formula	static permittivity (experimental)
PbTe (low temperature, approximate)	1300
NH4H2PO4 (small AC field, antiferroelectric, along a, 298 K)	56